Reported measurements

BaCO3 (II, witherite, 298 K) | experimental | heat capacity 85.4 J/(mol K)
Al (listed as constant-volume value, 298 K) | experimental | heat capacity 24.3 J/(mol K)
CuBr (298 K) | experimental | heat capacity 54.759 J/(mol K)
C (Fd-3m, diamond, 293 K) | experimental | heat capacity 5.93 J/(mol K)
Mn (mean over 0 to 100 C, 273 to 373 K) | experimental | heat capacity 26.4 J/(mol K)
BaCl2(H2O) (powder, 273 to 293 K) | experimental | heat capacity 117.2 J/(mol K)
MgAl2O4 (Fd-3m, spinel, 293 K) | experimental | heat capacity 120 J/(mol K)
Fe2O3 (273 K) | experimental | heat capacity 98 J/(mol K)
CuO (298 K) | experimental | heat capacity 43.3 J/(mol K)
NH4Cl (solid, 298 K) | experimental | heat capacity 84.1 J/(mol K)
Nb (mean over the range, 273 to 373 K) | experimental | heat capacity 24.2 J/(mol K)
SiC (298 K) | experimental | heat capacity 26.84 J/(mol K)
PbS (Fm-3m, galena) | experimental | heat capacity 50 J/(mol K)
MgS (298 K) | experimental | heat capacity 46 J/(mol K)
Ca (mean over range, 273 to 373 K) | experimental | heat capacity 25.2 J/(mol K)
LiCl (298 K) | experimental | heat capacity 47.99 J/(mol K)